Experimental results

Experiments find that K3Li2Nb5O15 (at 1064.2 nm, along c) has a refractive index of 2.1.
Experiment gives (NH4)2CrO4 (at 589 nm, least principal value) a refractive index of 1.7.